- CrI2(H2O)6 (for Cr, 295 K): effective paramagnetic moment (measured) 4.98 μB
- Dy0.4Ho0.6Al2 (average over both rare earths): effective paramagnetic moment (measured) 10.6 μB
- CsCrF4 (P-62m, polycrystal, fit above 250 K, for Cr): effective paramagnetic moment (measured) 4 μB
- GdP (Fm-3m, NaCl type, for Gd): effective paramagnetic moment (measured) 7.7 μB
- PdCl2 (from susceptibility, for Pd): effective paramagnetic moment (measured) 0.1 μB
- EuCu2Ge2 (for Eu): effective paramagnetic moment (measured) 8 μB
- (NH4)2Mn(SO4)2(H2O)6 (for Mn): effective paramagnetic moment (measured) 5.92 μB
- Tb0.2Y0.8Ni2B2C (for Tb, in the basal plane): effective paramagnetic moment (measured) 9.75 μB
- Sc3In (for Sc): effective paramagnetic moment (measured) 0.66 μB
- HoCuAl (Fe2P type, for Ho): effective paramagnetic moment (measured) 10.9 μB
- Ho2(SO4)3(H2O)8 (for Ho): effective paramagnetic moment (measured) 10.43 μB
- Cs2NaUCl6 (Curie-Weiss fit above 25 K, for U): effective paramagnetic moment (measured) 2.92 μB
- Ho2(SO4)3(H2O)8 (from room-temperature susceptibility, Curie law without Weiss constant, for Ho, 298 K): effective paramagnetic moment (measured) 10.4 μB
- K2Mn(SO4)2(H2O)6 (high spin, for Mn, 300 K): effective paramagnetic moment (measured) 5.9 μB
- K2Mn(SO4)2(H2O)6 (for Mn, 80 K): effective paramagnetic moment (measured) 5.92 μB
- HoNiSi (Pnma, TiNiSi type, for Ho): effective paramagnetic moment (measured) 10.4 μB